In the laboratory, Fe0.95O (298 K) shows a density of 5.7 g/cm³.
According to lab measurements, SrTiO3 (tausonite) has a density of 5.1 g/cm³.
In the laboratory, Nd4(GeS4)3 (trigonal, X-ray density) shows a density of 4.6 g/cm³.
According to lab measurements, SnTe (cubic, 80 K) has a density of 6.5 g/cm³.